## Mg0.8Fe0.2O (magnesiowüstite, octahedral Fe2+, for Fe, 298 K)
Measured results
quadrupole splitting: 0.53 mm/s

## Co2.9Fe0.1S4 (octahedral Fe3+, for Fe, 298 K)
Measured results
quadrupole splitting: 0.25 mm/s

## K2Na5Fe15(PO4)12(OH)2 (arrojadite, Fe2+, M3,5 site, 28% area, natural mineral, for Fe, 298 K)
Measured results
quadrupole splitting: 2.65 mm/s

## SnO (for Sn, 78 K)
Measured results
quadrupole splitting: 1.33 mm/s

## BaSnF4 (for Sn, 76 K)
Measured results
quadrupole splitting: 1.953 mm/s

## GdCr4Al8 (I4/mmm, ThMn12 type, for Gd)
Measured results
quadrupole splitting: 1.08 mm/s

## FeS2 (Pa-3, powder, pyrite, admixture in PbS powder, for Fe)
Measured results
quadrupole splitting: 0.63 mm/s

## KMg1.6Fe1.2Mn0.1Ti0.1AlSi3O10(OH)2 (mica, octahedral Fe3+, 8% of area, for Fe, 298 K)
Measured results
quadrupole splitting: 0.8 mm/s

## Mg5.5Al2.48Fe3.96(Si5.33Al2.66)O20(OH)16 (powder, chlorite (ripidolite), Fe3+ doublet, 10.1% area, for Fe, 298 K)
Measured results
quadrupole splitting: 0.603 mm/s

## FeSn2 (for Sn, 300 K)
Measured results
quadrupole splitting: 0.84 mm/s

## CaTi0.9Fe0.1SiO5 (titanite, octahedral Fe3+, 31% of area, for Fe, 298 K)
Measured results
quadrupole splitting: 0.81 mm/s

## MgFeBO4 (mean of a distribution, about 15% Mg/Fe site inversion, for Fe, 30 K)
Measured results
quadrupole splitting: 0.83 mm/s

## Ba7CuFe6F34 (C2/m, site 2 (4i), for Fe, 77 K)
Measured results
quadrupole splitting: 0.37 mm/s

## BaFe11MnO19 (hexaferrite, 2b site, for Fe, 80 K)
Measured results
quadrupole splitting: 2.1 mm/s

## FeS2 (Pnnm, marcasite, for Fe, 81 K)
Measured results
quadrupole splitting: 0.5 mm/s

## Ca0.4Fe1.6Si2O6 (pyroxene, Fe2+ at M1, 2Fe1Ca neighbours, synthetic, for Fe, 298 K)
Measured results
quadrupole splitting: 2.512 mm/s

## FeZn10 (δ1p, for Fe)
Measured results
quadrupole splitting: 0.38 mm/s

## FeS2 (Pa-3, powder, pyrite, natural pyrite in sediment, for Fe, 293 K)
Measured results
quadrupole splitting: 0.6 mm/s

## Fe2SiO4 (fayalite, for Fe, 4.2 K)
Measured results
quadrupole splitting: 3.08 mm/s

## Fe4(OH)8Cl (green rust one, GR1(Cl), Fe(II) site D1; interlayer water omitted from formula, for Fe, 78 K)
Measured results
quadrupole splitting: 2.87 mm/s

## Tb13.5Fe44.5B42 (for Fe, 4.2 K)
Measured results
quadrupole splitting: 0.52 mm/s

## Sr0.7Nd0.3Fe10.7Co0.3O19 (P63/mmc, powder, magnetoplumbite, 2b site, nominal Fe-deficient composition, for Fe, 298 K)
Measured results
quadrupole splitting: 2.18 mm/s

## Li1.78FeS2 (iron site 1, 64% intensity, for Fe)
Measured results
quadrupole splitting: 0.84 mm/s

## Zr0.50Cu0.425Fe0.075 (amorphous, for Fe)
Measured results
quadrupole splitting: 0.612 mm/s

## Fe2B (magnetically split sextet, approximate, for Fe, 300 K)
Measured results
quadrupole splitting: 0.04 mm/s

## FeOOH (β, second of two components, for Fe, 80 K)
Measured results
quadrupole splitting: 0.2 mm/s

## FeZnF5(H2O)2 (for Fe, 80 K)
Measured results
quadrupole splitting: 0.55 mm/s

## Fe2O3 (R-3c, hematite, magnetically split sextet, printed negative; natural hematite in desert soil, for Fe)
Measured results
quadrupole splitting: 0.25 mm/s

## FeOOH (γ (lepidocrocite), for Fe)
Measured results
quadrupole splitting: 0.55 mm/s

## Fe3(OH)6Cl (green rust GR1, Fe(II) doublet D2, for Fe, 20 K)
Measured results
quadrupole splitting: 2.57 mm/s

## Pr2Fe14B (16k2 site, for Fe, 298 K)
Measured results
quadrupole splitting: 0.03 mm/s

## Fe(Fe(CN)6) (Berlin Green, high-spin Fe3+ site bonded to N, for Fe)
Measured results
quadrupole splitting: 0.448 mm/s